Experimental results

| compound | electron–phonon coupling constant, measured |
|---|---|
| V3Ga0.1Sn0.9 (A15) | 0.53 |